## Sm (R-3m, Sm-type (nine-layer), separate ordering of cubic sites)
Measured results
Néel temperature: 14 K

## RbFeF4
Measured results
Néel temperature: 133.8 K

## HgCr2O4 (spinel)
Measured results
Néel temperature: 6 K

## KMnCl3 (Pnma, α)
Measured results
Néel temperature: 102 K

## CeP
Measured results
Néel temperature: 9.5 K

## FeO (Fm-3m, NaCl type)
Measured results
Néel temperature: 185 K

## UAu2Al (Pnma, YPd2Si type)
Measured results
Néel temperature: 25 K

## LiMn0.7Fe0.3PO4
Measured results
Néel temperature: 42 K

## CuBrBa2Ta3O10 (P4/mmm)
Measured results
Néel temperature: 5 K

## Er2Ba4Cu7O14.9 (powder, ordering of Er moments)
Measured results
Néel temperature: 0.54 K

## Eu3O4
Measured results
Néel temperature: 6.1 K

## Mn (cubic)
Measured results
Néel temperature: 96 K

## MnSn2 (tetragonal, approximate)
Measured results
Néel temperature: 325 K

## Ho (P63/mmc, hcp)
Measured results
Néel temperature: 131 K

## FeOOH (β, approximate)
Measured results
Néel temperature: 273 K

## GdSi1.67 (film, hexagonal AlB2 type, ordered Si vacancies, 10-20 nm epitaxial film on Si(111))
Measured results
Néel temperature: 50 K